composition & method & density [g/cm³] \\
\hline
U3Si (body-centred tetragonal) & experiment & 15.58 \\
NbC (film, fcc) & experiment & 7.8 \\
BaMn2FeO(Si2O7)(OH) (orthoericssonite, measured specific gravity) & experiment & 4.21 \\
AgCuSe (eucairite, orthorhombic, 298 K) & experiment & 7.887 \\
YH3 & experiment & 3.946 \\
GaTe (solid at the melting point, 1097 K) & experiment & 5.32 \\
Sm (Sm-type, 298 K) & experiment & 7.537 \\
SrAl2Si2O8 (triclinic) & experiment & 3.12 \\
FeSbS (P21/c, gudmundite, X-ray density) & experiment & 6.94 \\
KCaI3 & experiment & 3.81 \\
CrB (orthorhombic, theoretical density) & experiment & 6.11 \\
Cu2O(SO4) (dolerophanite) & experiment & 4.17 \\